Reported measurements

[experimental] LiAl11O17 (β-alumina, for Li): activation energy of diffusion = 8.71 kcal/mol
[experimental] Ag0.4718Mg0.5282 (polycrystal, for Ag, 773 to 973 K): activation energy of diffusion = 36.7 kcal/mol
[experimental] Cu (for Ir, 1184 to 1303 K): activation energy of diffusion = 66.01 kcal/mol
[experimental] Fe0.8959Mn0.1041 (polycrystal, for Fe, 1263 to 1573 K): activation energy of diffusion = 65.8 kcal/mol
[experimental] Ti (Im-3m, β (bcc), high-temperature range of non-Arrhenius data, single-process fit, for Mn, 1673 to 1923 K): activation energy of diffusion = 39.6 kcal/mol
[experimental] W (for P, 2153 to 2453 K): activation energy of diffusion = 122 kcal/mol
[experimental] Cu (infinite dilution, for Hg): activation energy of diffusion = 44 kcal/mol
[experimental] Fe (Im-3m, α, for B): activation energy of diffusion = 15 kcal/mol
[experimental] Fe (0.1-1 wt% C, for C, 1023 to 1523 K): activation energy of diffusion = 32 kcal/mol
[experimental] CaF2 (fluorite, for Ar): activation energy of diffusion = 44 kcal/mol
[experimental] SiO2 (α-quartz, constant water content, for H): activation energy of diffusion = 19.3 kcal/mol
[experimental] Na (Im-3m, bcc, high-temperature term of two-exponential fit, for Na): activation energy of diffusion = 10.6 kcal/mol
[experimental] Nb0.9949Zr0.0051 (polycrystal, for O, 873 to 1373 K): activation energy of diffusion = 26.3 kcal/mol
[experimental] Ni (for In, 1273 to 1663 K): activation energy of diffusion = 64.6 kcal/mol
[experimental] UO2 (single-crystal and polycrystal samples, for O): activation energy of diffusion = 59.3 kcal/mol
[experimental] Au (for Au): activation energy of diffusion = 42 kcal/mol
[experimental] Pb (2.0 at% Sn alloy, for Sn, 518 to 558 K): activation energy of diffusion = 26.2 kcal/mol
[experimental] Al0.42Co0.58 (polycrystal, for Co, 1273 to 1473 K): activation energy of diffusion = 85 kcal/mol
[experimental] Co0.89Ni0.11 (polycrystal, paramagnetic region, for Ni, 1417 to 1570 K): activation energy of diffusion = 62.7 kcal/mol
[experimental] KAlSi2O6 (leucite, anhydrous, gas exchange, for O): activation energy of diffusion = 14 kcal/mol
[experimental] Mo0.199Nb0.801 (intrinsic diffusion coefficient, for Mo): activation energy of diffusion = 136.5 kcal/mol
[experimental] C (P63/mmc, graphite, pyrolytic graphite, near theoretical density, for U, along a): activation energy of diffusion = 115 kcal/mol
[experimental] ZnO (for Zn, 1173 to 1298 K): activation energy of diffusion = 73 kcal/mol
[experimental] Si (chemical diffusion, for H, 1363 to 1473 K): activation energy of diffusion = 11 kcal/mol